Measurements on Th yield a resistivity of 13 μΩ cm.
Measurements on CrO2 (P42/mnm, rutile, lowest reported value, 298 K) yield a resistivity of 140 μΩ cm.
Measurements on La1.94Ba0.06CuO4 (in the basal plane, 250 K) yield a resistivity of 7900 μΩ cm.
Measurements on Fe (electrical conductivity) yield a resistivity of 9.7 μΩ cm.
By experiment, one obtains for CrSi (cubic) a resistivity of 130 μΩ cm.
By experiment, one obtains for As (grey, approximate conductivity) a resistivity of 26 μΩ cm.
By experiment, one obtains for Tl (P63/mmc, hcp, 295 K) a resistivity of 16 μΩ cm.
Measurements on W (electrical conductivity, near room temperature, 298 K) yield a resistivity of 5.7 μΩ cm.
Measurements on Bi2Sr2CaCu2O8 (Tc 83 K, along b, 300 K) yield a resistivity of 350 μΩ cm.
By experiment, one obtains for HoB12 (Fm-3m, UB12 type, 293 K) a resistivity of 15 μΩ cm.
By experiment, one obtains for Pt0.442Rh0.558 (alloy wire, 293 K) a resistivity of 18 μΩ cm.
By experiment, one obtains for Cr (printed as conductivity, 298 K) a resistivity of 13 μΩ cm.
Measurements on Pb (electrical conductivity, 298 K) yield a resistivity of 19 μΩ cm.
Measurements on Cu (99.9% pure, 293 K) yield a resistivity of 1.8 μΩ cm.
Measurements on Zn (273 K) yield a resistivity of 5.6 μΩ cm.
Measurements on Sb (in the basal plane) yield a resistivity of 43 μΩ cm.
Measurements on Ba (residual resistivity subtracted, 295 K) yield a resistivity of 39 μΩ cm.
Measurements on Cu (bulk copper) yield a resistivity of 1.7 μΩ cm.
Measurements on VC (Fm-3m, NaCl type) yield a resistivity of 160 μΩ cm.
By experiment, one obtains for Co2Si (bulk material, depends strongly on preparation) a resistivity of 66 μΩ cm.
By experiment, one obtains for Al (293 K) a resistivity of 2.7 μΩ cm.
By experiment, one obtains for TiB2 (P6/mmm, ceramic, >95% dense, 673 K) a resistivity of 36 μΩ cm.
Measurements on Sb (residual resistivity subtracted, 200 K) yield a resistivity of 26 μΩ cm.
Measurements on Zn (conductivity, low frequency, 298 K) yield a resistivity of 5.8 μΩ cm.